Values from experiment

Al35.9O56.7Cr7.4 (amorphous, film, as-deposited by electron-beam evaporation) | lab-measured | microindentation hardness 10 GPa
Lu2O3 (ceramic) | lab-measured | microindentation hardness 12 GPa
TiC | lab-measured | microindentation hardness 29 GPa
Cu2SnTe3 (298 K) | lab-measured | microindentation hardness 2 GPa
SiO2 ((0001) face, quartz, clear quartz, load 0.50 N) | lab-measured | microindentation hardness 9.7 GPa
Cr3C2 | lab-measured | microindentation hardness 13 GPa
Si | lab-measured | microindentation hardness 8 GPa
Al2SiO4F2 (topaz) | lab-measured | microindentation hardness 18 GPa
Al8FeMg3Si6 (P-62m, π, hexagonal, 1-h indentation dwell, 573 K) | lab-measured | microindentation hardness 3.8 GPa
C0.88H0.12 (amorphous, film, a-C:H, r.f. plasma from benzene, 300 V bias, sp3/sp2 0.4) | lab-measured | microindentation hardness 8 GPa
Al6Si2O13 (ceramic, mullite) | lab-measured | microindentation hardness 8 GPa
TiSi2 (293 K) | lab-measured | microindentation hardness 8.8 GPa